Laboratory data

According to lab measurements, P (red, triclinic, relative to white P, 298.15 K) has a formation enthalpy of -17.6 kJ/mol.